Laboratory data

Experiment gives CdCr2Se4 (film, spinel, RF-sputtered film, heat treated in Se) a Curie temperature of 120 K.
Experiment gives Co2Ba2.6Sr0.4Fe24O41 a Curie temperature of 683 K.
Experiments find that LaCa2Mn2O7 (I4/mmm, layered perovskite, approximate) has a Curie temperature of 231 K.
Experiment gives CrI3 (monolayer, approximate) a Curie temperature of 45 K.
Experiments find that La0.9Sr0.1MnO3 (approximate) has a Curie temperature of 150 K.
Experiments find that GdMnSi (P4/nmm, PbFCl type, approximate value) has a Curie temperature of 295 K.
Experiment gives Fe75P15C10 (amorphous) a Curie temperature of 597 K.
Experiments find that La0.47Gd0.2Sr0.33MnO3 has a Curie temperature of 289 K.